Experimental results

| composition | diffusion prefactor D0 [cm²/s], measured |
|---|---|
| SiC (P63mc, 6H, slow component, along (001), for Be, 1973 to 2523 K) | 32 |